Laboratory data

| composition | refractive index, lab-measured |
|---|---|
| InSb (at 700 nm) | 5.09 |